Experimental results

composition, source, saturation magnetostriction [10⁻⁶]
MgFe2O4 (ceramic), experimental, -5
"Mn0.95Fe2.05O4 (along [100], 298 K)", experimental, -22
"Y3Fe4.52Sc0.48O12 (along [100], 77 K)", experimental, 1.75
"Fe81Co9Zr10 (amorphous, 298 K)", experimental, 18
"CrO2 (P42/mnm, powder, tetragonal)", experimental, 1
"MnFe2O4 (spinel, 298 K)", experimental, -5
"Li0.5Fe2.5O4 (inverse spinel, disordered, along [100], 298 K)", experimental, -14
"Fe0.837Al0.163 (along [100], 293 K)", experimental, 92
"Fe (approximate value, along [100])", experimental, 20
"Fe76Ti4P13C7 (amorphous, melt-quenched ribbon, 298 K)", experimental, 29.4
"Ni0.745Fe0.255 (cooled at 1.2 C/h, more nearly ordered, along [100], 298 K)", experimental, 12
"Fe2.4Ti0.6O4 (titanomagnetite, along [100])", experimental, 142.5
"Mn0.98Fe1.86O4 (spinel, along [111], 298 K)", experimental, -1
"Co0.3Zn0.5Fe2.2O4 (along [100], 298 K)", experimental, -210
NiFe2O4 (Ni ferrite), experimental, -27
"CoFe2O4 (ceramic, sintered, magnetic-field annealed, measured parallel to annealing field)", experimental, -273
"Li0.5Ga1.4Fe1.1O4 (spinel, along [111])", experimental, 2.9
"Ni (furnace cooled, along [100], 298 K)", experimental, -58.3
"Ni0.690Fe0.310 (furnace cooled, more nearly disordered, along [100], 298 K)", experimental, 22.7
Ni (no applied stress), experimental, -36
"Fe0.938Si0.062 (Fe-3.2 wt% Si, grain-oriented, along [100])", experimental, 23
"Fe3O4 (saturation, along [111], 293 K)", experimental, 78
"Y3Fe4.52Sc0.48O12 (garnet, along [111], 300 K)", experimental, -1.4
"Co0.8Fe2.2O4 (Fd-3m, spinel, at 398 kA/m, along [100])", experimental, -515